Laboratory data

formula, source, refractive index
"KAl3Si3O10(OH)2 (at 589 nm, muscovite, greatest principal value)", measured, 1.6
"KFe3AlSi3O10(OH)2 (at 589 nm, annite, greatest principal value)", measured, 1.7
"Y2O3 (film, at 633 nm)", measured, 1.9
"Al2Si2O5(OH)4 (at 589 nm, kaolinite, middle principal value)", measured, 1.6
"TiS2 (at 589 nm, only one index listed)", measured, 3.8
"RbTiOAsO4 (at 1064 nm, greatest principal value, 293 K)", measured, 1.9
"Cu(UO2)2(SO4)2(OH)2(H2O)6 (at 589 nm, johannite, Colorado specimen, greatest principal value)", measured, 1.6
"Sb2O3 (at 589 nm, cation coordination 6, mean if anisotropic)", measured, 2.3
"SiO2 (amorphous, film, at 1000 nm)", measured, 1.4
"MgB6O10(H2O)5 (Pbca, at 589 nm, aksaite, middle principal value)", measured, 1.5
"TlNO3 (at 589 nm, least principal value)", measured, 1.8
"SiO2 (at 589 nm, quartz, single listed index)", measured, 1.5